Values from experiment

AlPO4 (berlinite, natural crystal) by measurement -> density 2.64 g/cm³
PuO2 (face-centered cubic) by measurement -> density 11.44 g/cm³
(ZrO2)0.88(Y2O3)0.12 (Fm-3m, cubic, typical composition, 12% yttria) by measurement -> density 5.891 g/cm³
Hf (P63/mmc, α, 298 K) by measurement -> density 13.35 g/cm³
Mn (Fm-3m, γ, face-centered cubic, 1373 K) by measurement -> density 6.37 g/cm³
BaSiO3 (orthorhombic) by measurement -> density 4.4 g/cm³
SrSO4 (orthorhombic) by measurement -> density 3.96 g/cm³
CaI2 (Tl-doped scintillator) by measurement -> density 3.96 g/cm³
Lu2O3 by measurement -> density 9.43 g/cm³
Se (polycrystal, grey metallic, slowly cooled from melt) by measurement -> density 4.81 g/cm³
CaCO3 (R-3c, calcite, relative density of mineral) by measurement -> density 2.71 g/cm³
InP (F-43m, zincblende, 700 K) by measurement -> density 4.763 g/cm³
S (β, monoclinic, 376 K) by measurement -> density 1.943 g/cm³
Ca2.85Mg0.06Fe0.03Al0.05Si0.92S0.04O5 (powder, M1 monoclinic, X-ray density) by measurement -> density 3.149 g/cm³
RbH2AsO4 (tetragonal) by measurement -> density 3.28 g/cm³
Al1.3Ge0.7W (P6222, powder, CrSi2 type, X-ray density) by measurement -> density 9.95 g/cm³